formula, source, magnetic order
MnS (f.c.c.), measured, antiferromagnetic
La0.67Sr0.33CoO3 (hexagonal perovskite), measured, ferromagnetic
Co82Zr6Mo12, measured, ferromagnetic
HoN, measured, ferromagnetic
"UPdSn (P63/mmc, CaIn2 type)", measured, antiferromagnetic
"MnAl2O4 (Fd-3m, cubic)", measured, antiferromagnetic
CeCo12B6, measured, ferromagnetic
"CeMnSi (P4/nmm, PbFCl type)", measured, antiferromagnetic
"Ho(Ir0.7Rh0.3)4B4 (P42/nmc, CeCo4B4 type)", measured, antiferromagnetic
"Tb (planar, below helical phase)", measured, ferromagnetic
PtFe3N (cubic metallic perovskite), measured, ferromagnetic
Na2Co2TeO6, measured, antiferromagnetic